Measured properties

Pu0.967Ga0.033 (1.0 wt% Ga alloy, 300 K) was studied experimentally, and its thermal conductivity equals 9 W/(m K).